{"formula": "Li2ZrO3 (298 K)", "source": "lab-measured", "formation enthalpy [kJ/mol]": -1757.3}
{"formula": "PdO (298 K)", "source": "lab-measured", "formation enthalpy [kJ/mol]": -116.25}
{"formula": "H4P2O7 (298 K)", "source": "lab-measured", "formation enthalpy [kJ/mol]": -2251}
{"formula": "LaNi (298 K)", "source": "lab-measured", "formation enthalpy [kJ/mol]": -49.6}